Researchers measured Li4SiO4 (pseudohexagonal, incongruent melting) and found that its heat of fusion is 31.1 kJ/mol.